Values from experiment

By experiment, one obtains for SiO2 (amorphous, at 904 nm) a refractive index of 1.45.